Reported measurements

Experiments find that GaAs (acceptor, Cu-related centre, site and charge transition disputed, for Cu) has a defect level above the valence band of 0.45 eV. Experiments find that Si (gamma-irradiated p-type, for vacancy-boron complex) has a defect level above the valence band of 0.43 eV. Experiment gives Si (for Pt) a defect level above the valence band of 0.3 eV. Experiments find that GaAs (Cu-related acceptor, charge transition not established, for Cu) has a defect level above the valence band of 0.156 eV. Experiments find that GaAs (double donor, upper level, for As antisite on Ga site, 8 K) has a defect level above the valence band of 0.75 eV. Experiment gives ZnS (acceptor, approximate, for A-center (Zn vacancy-donor pair)) a defect level above the valence band of 1 eV. Experiments find that SiC (6H, acceptor, Al concentration 1e18 cm-3, for Al) has a defect level above the valence band of 0.27 eV. Experiment gives Si (donor, atomic configuration uncertain, for Ag) a defect level above the valence band of 0.33 eV. Experiments find that SiC (P63mc, film, 4H, for Fe) has a defect level above the valence band of 0.97 eV. Experiments find that Si ((+/0), activation enthalpy, for NiH complex) has a defect level above the valence band of 0.49 eV. Experiment gives CdSe (acceptor (-/0), substitutional on cation site, for Ni) a defect level above the valence band of 1.81 eV. Experiments find that GaP (F-43m, zincblende, acceptor, P site, for Si) has a defect level above the valence band of 0.21 eV. Experiment gives Si (acceptor, substitutional, for Al) a defect level above the valence band of 0.06903 eV. Experiments find that Si (acceptor, for Au) has a defect level above the valence band of 0.63 eV. Experiment gives C (film, diamond, acceptor, approximate optical photoionization onset, nominally undoped CVD film, for B, 77 K) a defect level above the valence band of 0.37 eV. Experiment gives GaAs (double donor, upper level, for As antisite on Ga site) a defect level above the valence band of 0.75 eV.